Reported measurements

According to lab measurements, Si (intrinsic, single-negative-vacancy component, for As) has a diffusion prefactor D0 of 22.9 cm²/s.